Q: What magnetic order has been measured for CrSBr?
A: antiferromagnetic.

Q: What magnetic order has been measured for Nd0.8Sr0.2MnO3?
A: ferromagnetic.

Task: give the experimental result for Ba4PrMn3O12 (12R, frustrated).
Answer: magnetic order antiferromagnetic

Q: What magnetic order has been measured for La0.67Ca0.33MnO3 (perovskite, bulk)?
A: ferromagnetic.

Task: give the experimental result for Y9Co7 (weak itinerant, coexisting with superconductivity).
Answer: magnetic order ferromagnetic

Task: give the experimental result for NaMnF3 (Pnma, GdFeO3 type, canted spins).
Answer: magnetic order antiferromagnetic

Q: What magnetic order has been measured for Fe0.625Ni0.375 (fcc (γ))?
A: ferromagnetic.

Q: What magnetic order has been measured for Fe40Ni40B18Si2 (amorphous)?
A: ferromagnetic.

Task: give the experimental result for Sr2CoMoO6 (I4/m, tetragonal double perovskite, stoichiometric).
Answer: magnetic order antiferromagnetic

Q: What magnetic order has been measured for Mn3Pt (Pm-3m, cubic Cu3Au type, non-collinear)?
A: antiferromagnetic.

Q: What magnetic order has been measured for KCuF3 (perovskite)?
A: antiferromagnetic.

Task: give the experimental result for Sm0.85Tm2.15Fe5O12 (Ia-3d, film, garnet).
Answer: magnetic order ferrimagnetic

Task: give the experimental result for Ba0.4La0.6CoO3.
Answer: magnetic order ferromagnetic

Task: give the experimental result for PrO2 (face-centered cubic).
Answer: magnetic order antiferromagnetic

Task: give the experimental result for FeF3 (pyrochlore, noncollinear, four sublattices at 109 degrees).
Answer: magnetic order antiferromagnetic

Q: What magnetic order has been measured for Ge0.5Mn0.5Te?
A: ferromagnetic.

Task: give the experimental result for Ba2CoWO6 (B-site ordered perovskite).
Answer: magnetic order antiferromagnetic

Q: What magnetic order has been measured for BiFeO3 (R3c, incommensurate cycloidal modulation, weak local canting)?
A: antiferromagnetic.

Task: give the experimental result for Tb (hcp).
Answer: magnetic order ferromagnetic

Task: give the experimental result for Fe3S4 (greigite, 300 K).
Answer: magnetic order ferrimagnetic

Task: give the experimental result for GdNiSn.
Answer: magnetic order antiferromagnetic

Q: What magnetic order has been measured for CdV2O4 (spinel)?
A: antiferromagnetic.

Task: give the experimental result for (Fe0.30Ni0.70)75P16B6Al3 (amorphous).
Answer: magnetic order ferromagnetic

Q: What magnetic order has been measured for Co0.65Zn0.35Fe2O4 (Fd-3m, ceramic, spinel)?
A: ferrimagnetic.

Q: What magnetic order has been measured for V3Se4 (itinerant)?
A: antiferromagnetic.

Q: What magnetic order has been measured for NaSmMnWO6 (P21)?
A: antiferromagnetic.

Task: give the experimental result for Fe3(PO4)2(H2O)4 (P21/c, ludlamite, canted spins).
Answer: magnetic order ferrimagnetic

Task: give the experimental result for DyAlO3 (orthorhombic).
Answer: magnetic order antiferromagnetic

Task: give the experimental result for Ce0.87La0.13Ru2Si2.
Answer: magnetic order antiferromagnetic

Task: give the experimental result for Ba3Fe2WO9 (hexagonal perovskite).
Answer: magnetic order ferrimagnetic

Q: What magnetic order has been measured for GdCu6Al6 (I4/mmm, ThMn12 type)?
A: antiferromagnetic.

Task: give the experimental result for TbFe2Ge2 (I4/mmm, polycrystal, ThCr2Si2 type, at low fields).
Answer: magnetic order antiferromagnetic